[measured] Fe3(SO4)4(H2O)14 (römerite): unit cell = a = 6.463 Å, b = 15.309 Å, c = 6.341 Å
[measured] (SnS)1.15TaS2 (orthorhombic misfit layer, SnS sublattice of misfit compound): unit cell = a = 5.739 Å